| Compound | E_g (eV) |
|---|---|
| TlSn₂I₅ | 2.14 |
| Tl₂S₅ | 1.5 |
| CaTl₃ | 0 |
| Tl₂S | 1.2 |